Reported measurements

Experiments find that GaAs has a cohesive energy of 667 kJ/mol.
Experiments find that Na (Im-3m, bcc, sublimation enthalpy near room temperature) has a cohesive energy of 109 kJ/mol.
Experiment gives TiO (atomisation enthalpy at 298 K, 298 K) a cohesive energy of 1240 kJ/mol.
Experiment gives Fe (enthalpy of atomisation, 298 K) a cohesive energy of 416 kJ/mol.